Reported measurements

In the laboratory, SiC (approximate value, for C) shows an activation energy of diffusion of 7 eV.
In the laboratory, Fe (δ, for C) shows an activation energy of diffusion of 0.86 eV.
In the laboratory, CaCO3 (R-3c, calcite, for Sr, 713 to 1073 K) shows an activation energy of diffusion of 1.3681 eV.
According to lab measurements, SiO2 (amorphous, for H2) has an activation energy of diffusion of 0.58 eV.
In the laboratory, Pt (13.9 at.% Cu alloy, for Cu, 1314 to 1674 K) shows an activation energy of diffusion of 2.4154 eV.
In the laboratory, Si (approximate, from broadening of implanted As profile during annealing, for As) shows an activation energy of diffusion of 4 eV.
In the laboratory, Si (self-interstitial contribution to self-diffusion only, intrinsic conditions, for Si, 973 to 1523 K) shows an activation energy of diffusion of 4.95 eV.
According to lab measurements, Cu (Fm-3m, fcc, lattice self-diffusion, for Cu) has an activation energy of diffusion of 2.07 eV.
In the laboratory, CsI (Pm-3m, CsCl structure, for I, 683 to 813 K) shows an activation energy of diffusion of 1.37 eV.
In the laboratory, Si (for Mn, 1173 to 1473 K) shows an activation energy of diffusion of 0.63 eV.
In the laboratory, Si (amorphous, film, hydrogenated a-Si:H, n-type, 1000 ppm gas-phase doping, deuterium tracer, for H, 403 to 573 K) shows an activation energy of diffusion of 1.5 eV.
In the laboratory, Pb (for Au) shows an activation energy of diffusion of 0.43 eV.
In the laboratory, Ge (interstitial diffusion, for H) shows an activation energy of diffusion of 0.38 eV.
According to lab measurements, Ge (vacancy contribution to self-diffusion, derived from Cu in-diffusion, for Ge) has an activation energy of diffusion of 3.11 eV.
According to lab measurements, Nb (bcc, dilute limit, for T) has an activation energy of diffusion of 0.135 eV.
In the laboratory, GaAs (Be concentration below 1e19 cm-3, for Be) shows an activation energy of diffusion of 1.95 eV.
In the laboratory, Tl (P63/mmc, hcp, for Tl, along c) shows an activation energy of diffusion of 0.997 eV.
In the laboratory, Si0.6Ge0.4 (for P, 1073 to 1173 K) shows an activation energy of diffusion of 3.83 eV.
According to lab measurements, InP (for Cd, 973 to 1173 K) has an activation energy of diffusion of 1.9 eV.
In the laboratory, Pt (fcc, for Pt) shows an activation energy of diffusion of 2.89 eV.
According to lab measurements, ZnTe (Al-doped about 5e19 cm-3, extrinsic, approximate, for Zn) has an activation energy of diffusion of 1.7 eV.
According to lab measurements, InAs (low concentration limit, for Cu) has an activation energy of diffusion of 0.52 eV.
In the laboratory, ZnFe2O4 (for Fe) shows an activation energy of diffusion of 3.5559 eV.
In the laboratory, MgO (extrinsic, impurity-controlled vacancies, for Mg) shows an activation energy of diffusion of 2.76 eV.